Pd was studied experimentally, and its Vickers hardness equals 0.461 GPa. As measured, B4C (ceramic, hot pressed, approximate value) is found to have a Vickers hardness of 30 GPa. MoSi2 (ceramic, 293 K) was studied experimentally, and its Vickers hardness equals 12.5 GPa. MoC (γ, hexagonal) was studied experimentally, and its Vickers hardness equals 19.5 GPa.